Reported measurements

When HfSi2 is measured, the refractive index is 3.249. When BaO (at 589 nm) is measured, the refractive index is 1.9.